Laboratory data

Bi2O3 (bismite, 298 K) was studied experimentally, and its formation enthalpy equals -573.9 kJ/mol.

Ba3N2 (pseudohexagonal, 298 K) was studied experimentally, and its formation enthalpy equals -341 kJ/mol.

Na2WO4 (298.15 K) was studied experimentally, and its formation enthalpy equals -1544.7 kJ/mol.

As measured, HBO2 (β, monoclinic, 298 K) is found to have a formation enthalpy of -794.3 kJ/mol.

As measured, Fe2SiO4 (orthorhombic) is found to have a formation enthalpy of -1480 kJ/mol.

As measured, PbCl2 (PbCl2 structure) is found to have a formation enthalpy of -359.6 kJ/mol.

NaHSeO3 (298 K) was studied experimentally, and its formation enthalpy equals -756 kJ/mol.

As measured, W2B (I4/mcm, tetragonal C16 CuAl2-type, 298 K) is found to have a formation enthalpy of -65.3 kJ/mol.